{"formula": "AlN (ceramic, sintered with 5% Y2O3, yttrium aluminate second phase)", "source": "experimental", "thermal conductivity [W/(m K)]": 166}
{"formula": "MnSi1.73 (p-type, 650 K)", "source": "experimental", "thermal conductivity [W/(m K)]": 2.5}
{"formula": "MgO (373 K)", "source": "experimental", "thermal conductivity [W/(m K)]": 34.1}
{"formula": "CeB6 (cubic)", "source": "experimental", "thermal conductivity [W/(m K)]": 33.9}
{"formula": "BN (ceramic, perpendicular to pressing direction, 2.08 g/cm3, contains 6% B2O3, 623 K)", "source": "experimental", "thermal conductivity [W/(m K)]": 36.3}
{"formula": "KBr (Fm-3m, rocksalt, 117 K)", "source": "experimental", "thermal conductivity [W/(m K)]": 9.1}
{"formula": "Cr (Im-3m, bcc, 300 K)", "source": "experimental", "thermal conductivity [W/(m K)]": 94}
{"formula": "SiC (ceramic, 1623 K)", "source": "experimental", "thermal conductivity [W/(m K)]": 29}
{"formula": "Cr (approximate, at unspecified elevated temperature)", "source": "experimental", "thermal conductivity [W/(m K)]": 69.2}
{"formula": "Al6Si2O13 (ceramic, mullite, 373 K)", "source": "experimental", "thermal conductivity [W/(m K)]": 6.2}
{"formula": "InP (n-type, 2e16 cm-3 at 77 K, 300 K)", "source": "experimental", "thermal conductivity [W/(m K)]": 70}
{"formula": "SiC (β)", "source": "experimental", "thermal conductivity [W/(m K)]": 84}